Experiment gives Ca2Zn0.5Mg0.5(AsO4)2(H2O)2 (at 589 nm, gaitite, least principal value) a refractive index of 1.689.

Experiment gives SrAl3(PO4)2(OH)5(H2O) (R-3m, at 589 nm, goyazite, natural, Ukraine, along c) a refractive index of 1.641.

Experiments find that YAlO3 (perovskite, Ce-doped scintillator) has a refractive index of 1.94.

Experiment gives SiO2 (amorphous, at 3245 nm, 299 K) a refractive index of 1.4135.

Experiment gives ZnS (P63mc, at 633 nm, wurtzite, in the basal plane) a refractive index of 2.347.

Experiment gives B2O3 (amorphous, glass) a refractive index of 1.459.

Experiment gives ZrSiO4 (mean index, rounded) a refractive index of 2.

Experiment gives BeO (at 120-540 GHz) a refractive index of 2.6503.

Experiment gives CaF2 (at 600 nm, Kodak Irtran 3) a refractive index of 1.434.

Experiment gives In2O3 (film, 1.5e+20 carriers per cm³, at 1000 nm, H-doped, annealed at 140 C) a refractive index of 1.88.

Experiment gives CdO (film, at 500 nm, undoped, cathodic arc film) a refractive index of 2.52.

Experiment gives Fe2Si2O6 (at 589 nm, clinoferrosilite, middle principal value) a refractive index of 1.764.

Experiments find that Tl3AsSe3 (at 1553 nm, along c, 298 K) has a refractive index of 3.248.

Experiments find that NaBePO4 (at 589 nm, beryllonite, greatest principal value) has a refractive index of 1.562.

Experiment gives CaF2 (Fm-3m, at 589 nm, fluorite, green natural crystal) a refractive index of 1.4335.

Experiments find that UO2(NO3)2(H2O)6 (Cmcm, at 589 nm, middle principal value) has a refractive index of 1.4967.